Laboratory data

SrTiO3 (amorphous, film, quasi-amorphous polar film under compressive stress) by measurement -> elastic constant C44 24 GPa
Al (Fm-3m, fcc) by measurement -> elastic constant C44 28.3 GPa
Ta (Im-3m, bcc, adiabatic, 300 K) by measurement -> elastic constant C44 82 GPa
SiC (hexagonal) by measurement -> elastic constant C44 170 GPa
Mo (293 K) by measurement -> elastic constant C44 109 GPa
Na (0 K) by measurement -> elastic constant C44 6.22 GPa
Ag (silver, 298 K) by measurement -> elastic constant C44 45.5 GPa
PbS (cubic, 300 K) by measurement -> elastic constant C44 17.09 GPa
KF by measurement -> elastic constant C44 12.8 GPa
KCl by measurement -> elastic constant C44 6.33 GPa
In (77 K) by measurement -> elastic constant C44 7.54 GPa
GaAs by measurement -> elastic constant C44 59.2 GPa
LiNbO3 (trigonal, 3m) by measurement -> elastic constant C44 60 GPa
Pt by measurement -> elastic constant C44 77 GPa
Pb by measurement -> elastic constant C44 14.9 GPa
MgAl2O4 (Fd-3m, spinel, natural crystal, adiabatic, before heat treatment, 488 K) by measurement -> elastic constant C44 153.6 GPa